Laboratory data

Measurements on GaAs (n-type, NH4OH:H2O cleaned, contact annealed at 350 C, with Al) yield a Schottky barrier for electrons of 0.87 eV. By experiment, one obtains for GaP (n-type, chemically etched, heated to 120 C in vacuum before metallisation, with Au, 300 K) a Schottky barrier for electrons of 1.17 eV. By experiment, one obtains for GaN (n-type, ion sputtered and annealed, with Pt) a Schottky barrier for electrons of 1.65 eV. Measurements on SiO2 (amorphous, typical value, with Ag) yield a Schottky barrier for electrons of 4.2 eV.